Experimental results

Pr (P63/mmc, α-La type (dhcp)) was studied experimentally, and its Young's modulus equals 35 GPa.
RbCl (polycrystal, cubic, 293 K) was studied experimentally, and its Young's modulus equals 21 GPa.